formula & method & transition pressure [GPa] \\
\hline
Sr (to Sr-IV, 300 K) & experiment & 35 \\
Fe2O3 (R-3c, hematite, to Rh2O3-II type, Pbcn, with laser heating) & experiment & 40 \\
Bi (higher of two calibration transitions) & experiment & 7.7 \\
Pb (P63/mmc, hcp (hP2, Mg type), to bcc (cI2, W type), 298 K) & experiment & 110 \\
SiC (3C, to NaCl-type structure, approximate) & experiment & 100 \\
Fe2SiO4 (Fd-3m, spinel, dissociation to wüstite + stishovite, 1000 to 1600 K) & experiment & 17.3 \\
ZnS (F-43m, zincblende, to NaCl structure) & experiment & 14.7 \\
Ba & experiment & 5.5 \\
I2 (diatomic molecular crystal, to monatomic iodine (molecular dissociation), 298 K) & experiment & 21 \\
ZnO (P63mc, wurtzite, to rock-salt structure) & experiment & 9.5 \\
AgF (Fm-3m, NaCl type, to CsCl type) & experiment & 2.7 \\
CdSe (P63mc, wurtzite, to NaCl structure, on pressure increase, 298 K) & experiment & 2.7 \\
S (to bco structure) & experiment & 84 \\
LiNH2BH3 (ambient-pressure phase, first transition, to unidentified high-pressure phase) & experiment & 3.9 \\
Pb (P63/mmc, hcp, to bcc; lower stability limit of new phase, 298 K) & experiment & 110 \\
MnO (Fm-3m, rock-salt (B1), to antiferromagnetically ordered insulator (magnetic ordering), 298 K) & experiment & 30 \\
ZnSiO3 (clinopyroxene, to ilmenite structure, 1273 K) & experiment & 11 \\
Si (I41/amd, β (β-Sn type), to γ, hP1 BiIn type) & experiment & 13.2 \\
GdCu (Pm-3m, CsCl type, to oP4-AuCd type, 298 K) & experiment & 12.8 \\
Rb (tI4-Sn type (Rb-V), to oC16-Cs type (Rb-VI), 298 K) & experiment & 48 \\
C (film, trilayer graphene, to h-diamane (sp3), exfoliated three-layer film, onset on compression, 298 K) & experiment & 34 \\
AgNO3 (between modifications II and III, 473 K) & experiment & 3.7265 \\
NiCoFeCr (Fm-3m, fcc, to hcp, approximate, sluggish) & experiment & 13 \\
ZnTe (powder, first high-pressure phase, to second high-pressure phase, not rock-salt type; midpoint of resistance drop; quasihydrostatic, 298 K) & experiment & 12 \\
IrAs3 (Im-3, skutterudite, onset of irreversible isosymmetric self-insertion of pnicogen into voids) & experiment & 45 \\
NH4HSO4 (III, to II, 401.6 K) & experiment & 0.195 \\
Gd (R-3m, Sm-type, to double hcp (dhcp) structure) & experiment & 6.5 \\
K (K-IIIb (A-centred guest), to K-IIIa, C-centred guest structure, reentrant) & experiment & 39.7 \\
AlSb (F-43m, zincblende, to beta-Sn structure, mean of loading and unloading) & experiment & 5.3 \\
RbCl (Fm-3m, B1, to B2) & experiment & 0.55 \\
Cs (Cs-III, fcc, to Cs-IV, 8-coordinate) & experiment & 4.3 \\
K2SeO4 (Pna21, ferroelectric Pna2_1, to incommensurate phase, approximate, low-temperature limit near 0 K, on cooling) & experiment & 0.73 \\